Laboratory data

Al2O3 (cation defect mobility, oxidizing conditions, includes divalent-doped crystals, for Al) by measurement -> activation energy of ionic conduction 67 kcal/mol
KAl11O17 (P63/mmc, beta alumina, from fit of conductivity times T, for K, 203 to 1093 K) by measurement -> activation energy of ionic conduction 6.79 kcal/mol
AgAl11O17 (for Ag) by measurement -> activation energy of ionic conduction 3.98 kcal/mol
Zr0.92Yb0.16O2.08 (ZrO2 + 8 mol% Yb2O3, for O) by measurement -> activation energy of ionic conduction 17.3 kcal/mol
TlTa2O5F (ceramic, pyrochlore-related, for Tl, 573 to 973 K) by measurement -> activation energy of ionic conduction 6.9 kcal/mol
Zr0.85Ca0.15O1.85 (ceramic, for O, 773 to 1673 K) by measurement -> activation energy of ionic conduction 26 kcal/mol
RbAg4I5 (α, approximate, above the α transition, for Ag) by measurement -> activation energy of ionic conduction 3 kcal/mol
RbNbWO6 (ceramic, pyrochlore-related, for Rb, 573 to 973 K) by measurement -> activation energy of ionic conduction 20 kcal/mol
Rb2Cu3Cl5 (for Cu, 298 K) by measurement -> activation energy of ionic conduction 11.3 kcal/mol
Zr0.85Yb0.3O2.15 (ZrO2 + 15 mol% Yb2O3, for O) by measurement -> activation energy of ionic conduction 26.1 kcal/mol
(Ag2Se)2(HgI2) (bcc, for Ag) by measurement -> activation energy of ionic conduction 3.5 kcal/mol
AgAl11O17 (P63/mmc, beta alumina, for Ag, 298 to 1073 K) by measurement -> activation energy of ionic conduction 3.87 kcal/mol
KHF2 (β, for H, 466 to 520 K) by measurement -> activation energy of ionic conduction 20.9 kcal/mol
NH4H2PO4 (Ba-doped, for H, 298 to 393 K) by measurement -> activation energy of ionic conduction 10.1 kcal/mol
BaTa2O6 (ionic motion in channels) by measurement -> activation energy of ionic conduction 17.8 kcal/mol
TlTaWO6 (ceramic, pyrochlore-related, for Tl, 573 to 973 K) by measurement -> activation energy of ionic conduction 7.1 kcal/mol